{"formula": "Mn5SiB2 (I4/mcm, Cr5B3 type, for Mn)", "source": "experimental", "effective paramagnetic moment [μB]": 2.6}
{"formula": "Er2(SO4)3(H2O)8 (powder, Curie-Weiss fit 83.8-289.2 K, for Er)", "source": "experimental", "effective paramagnetic moment [μB]": 9.46}
{"formula": "Fe1.2In1.87Se4 (R-3m, ZnIn2S4-type three-packet polytype, for Fe)", "source": "experimental", "effective paramagnetic moment [μB]": 5}
{"formula": "ErNiSn (Pnma, TiNiSi type, for Er)", "source": "experimental", "effective paramagnetic moment [μB]": 9.85}
{"formula": "Ni2MnGa (for Mn)", "source": "experimental", "effective paramagnetic moment [μB]": 4.75}
{"formula": "Tm2O3 (for Tm, 298 K)", "source": "experimental", "effective paramagnetic moment [μB]": 7.2}
{"formula": "Eu (Im-3m, bcc, Curie-Weiss above 100 K, for Eu)", "source": "experimental", "effective paramagnetic moment [μB]": 8.48}
{"formula": "(NH4)2CoCl4 (Curie-Weiss, for Co)", "source": "experimental", "effective paramagnetic moment [μB]": 4.77}
{"formula": "CeRhGe (Pnma, TiNiSi type, for Ce)", "source": "experimental", "effective paramagnetic moment [μB]": 2.3}
{"formula": "GdH2 (polycrystal, for Gd)", "source": "experimental", "effective paramagnetic moment [μB]": 7.7}
{"formula": "UGeS (P4/nmm, PbFCl type, for U)", "source": "experimental", "effective paramagnetic moment [μB]": 2.6}
{"formula": "Ce2Au3Sn6 (Cmcm, polycrystal, La2Zn3Ge6 type, modified Curie-Weiss fit above 100 K, for Ce)", "source": "experimental", "effective paramagnetic moment [μB]": 2.48}
{"formula": "HoNiGe (Pnma, TiNiSi type, for Ho)", "source": "experimental", "effective paramagnetic moment [μB]": 11.2}
{"formula": "Sr3Ir2O7 (Curie-Weiss fit at 7 T, for Ir, in the basal plane)", "source": "experimental", "effective paramagnetic moment [μB]": 0.69}
{"formula": "Ba2PrBiO6 (polycrystal, monoclinic double perovskite, solid-state sample, for Pr)", "source": "experimental", "effective paramagnetic moment [μB]": 3.15}
{"formula": "TbCo1.8B2 (for Tb)", "source": "experimental", "effective paramagnetic moment [μB]": 9.6}
{"formula": "TbH1.95 (for Tb)", "source": "experimental", "effective paramagnetic moment [μB]": 9.8}
{"formula": "MnCl2 (R-3m, CdCl2 type, for Mn)", "source": "experimental", "effective paramagnetic moment [μB]": 5.94}
{"formula": "CrCl2 (Curie-Weiss fit above about 40 K, for Cr)", "source": "experimental", "effective paramagnetic moment [μB]": 5.13}
{"formula": "BiCr0.8Ga0.2O3 (C2/c, for Cr, 250 to 340 K)", "source": "experimental", "effective paramagnetic moment [μB]": 3.965}
{"formula": "U2O5 (for U, 293 K)", "source": "experimental", "effective paramagnetic moment [μB]": 1.77}
{"formula": "HoNi2Si2 (for Ho)", "source": "experimental", "effective paramagnetic moment [μB]": 10.58}
{"formula": "UPt3 (hexagonal, high-temperature Curie-like susceptibility, for U)", "source": "experimental", "effective paramagnetic moment [μB]": 2.9}
{"formula": "K3Fe(CN)6 (low-spin Fe3+, for Fe, 300 K)", "source": "experimental", "effective paramagnetic moment [μB]": 2.4}